RhZr2 is a metallic conductor, and has no band gap.

RhTe2 is a metallic conductor, and has no band gap.